Experimental results

- LiF (cubic, 298 K): formation enthalpy (measured) -615 kJ/mol